Experimental results

[measured] Na2CaMn7(PO4)6 (R-3, fillowite): unit cell = a = 15.282 Å, c = 43.507 Å